Laboratory data

GaN (P63mc, wurtzite, upper valence band (N 2p)) | measured | valence band width 7 eV
NaBr (Fm-3m, NaCl structure) | measured | valence band width 3.5 eV
Xe (solid, 4.2 K) | measured | valence band width 3 eV